Task: give the experimental result for UBe13 (Fm-3c, powder, NaZn13 type, 100 K).
Answer: unit cell a = 10.25 Å

Q: What unit cell has been measured for MgMn2O4 (powder, tetragonal spinel, face-centred pseudocell a' = a(tetragonal) x sqrt2)?
A: a = 8.09 Å.

Task: give the experimental result for ZnS (R3m, matraite (gamma)).
Answer: unit cell a = 3.8 Å, c = 9.4 Å

Q: What unit cell has been measured for Cu3(IO3)6(H2O)2 (bellingerite)?
A: a = 7.26 Å, b = 7.95 Å, c = 7.86 Å.